SiC (alpha, 100 K) | lab-measured | linear thermal expansion coefficient 0.14 10⁻⁶/K
Rh (100 K) | lab-measured | linear thermal expansion coefficient 4.99 10⁻⁶/K
Fe (293 K) | lab-measured | linear thermal expansion coefficient 11.7 10⁻⁶/K
Cr (film, electrodeposited from chromic acid, 293 to 1323 K) | lab-measured | linear thermal expansion coefficient 11 10⁻⁶/K
SiO2 (low quartz, mean linear) | lab-measured | linear thermal expansion coefficient 12.3 10⁻⁶/K
BaNdCo1.6Fe0.4O6 (double perovskite, oxygen-deficient (O6-delta), low-temperature range, 298 to 523 K) | lab-measured | linear thermal expansion coefficient 18.9 10⁻⁶/K
Ca0.8Mg1.2Si2O6 (clinopyroxene, mean from room temperature, along b) | lab-measured | linear thermal expansion coefficient 14.3 10⁻⁶/K
BaGdCo1.7Ni0.3O6 (double perovskite, oxygen-deficient (O6-delta), wide-range average, may include chemical expansion, 303 to 1173 K) | lab-measured | linear thermal expansion coefficient 15.5 10⁻⁶/K